{"formula": "Tl (at 488 nm)", "source": "measured", "extinction coefficient": 2.32}